Sn4Bi2Se7 (cubic, 298 K) by measurement -> unit cell a = 5.948 Å
La6FeGe2S14 (hexagonal) by measurement -> unit cell c = 5.85 Å
SnNbS3 (orthorhombic) by measurement -> unit cell b = 5.757 Å
Ca9.8Ag0.2(PO4)6(OH)1.8 (P63/m, apatite) by measurement -> unit cell a = 9.432 Å, c = 6.884 Å
Te (trigonal) by measurement -> unit cell a = 4.445 Å, c = 5.91 Å
LiFeO2 (tetragonal, ordered form with half the c of α, form reported below 400 C) by measurement -> unit cell a = 4.07 Å, c = 4.28 Å
Ca10(SiO4)3(SO4)3(OH)2 (hydroxylellestadite, natural sample, minor Cl and F) by measurement -> unit cell a = 9.491 Å, c = 6.921 Å
Mn(OH)2 (P-3m1, pyrochroite) by measurement -> unit cell a = 3.323 Å, c = 4.738 Å
Y0.46Zr0.77O2.23 (film, cubic, 150 nm epitaxial film on Si(100), composition nominal from target) by measurement -> unit cell a = 5.18 Å
SmFeAsO (bulk reference value) by measurement -> unit cell c = 8.5 Å
Cu3TbTe3 (P-3, trigonal) by measurement -> unit cell a = 4.21 Å, c = 7.28 Å
MgO by measurement -> unit cell a = 4.22 Å
Ti10Ru18.95B8 (P4/mbm, 298 K) by measurement -> unit cell a = 17.591 Å, c = 2.965 Å
Be (Im-3m, bcc, high-temperature allotrope) by measurement -> unit cell a = 2.55 Å
Cs4Si4(NH3)7 by measurement -> unit cell a = 12.312 Å, b = 13.073 Å, c = 13.515 Å
(NH4)2H3IO6 (phase II, trigonal, 228 K) by measurement -> unit cell a = 13.842 Å, c = 11.157 Å
Al2SiO4F2 (topaz) by measurement -> unit cell a = 4.64 Å, b = 8.78 Å, c = 8.38 Å
Ti3Cu4 (I4/mmm, Ti3Cu4 type) by measurement -> unit cell a = 3.126 Å
Mg2NiH4 (powder, monoclinic) by measurement -> unit cell a = 14.363 Å, b = 6.405 Å, c = 6.486 Å
Y2C3 (I-43d, Pu2C3 type, prepared at 70 kbar, 1300 C) by measurement -> unit cell a = 8.233 Å
Cs2TiBr6 (Fm-3m, powder, K2PtCl6 type) by measurement -> unit cell a = 10.66 Å
DyCo4B (P6/mmm, CeCo4B type, 298 K) by measurement -> unit cell c = 6.87 Å
TlGaSnSe4 (monoclinic) by measurement -> unit cell a = 7.501 Å, b = 12.175 Å, c = 18.203 Å
UAu2Si2 (I4/mmm, ThCr2Si2 type, annealed at 800 C) by measurement -> unit cell a = 4.214 Å, c = 10.274 Å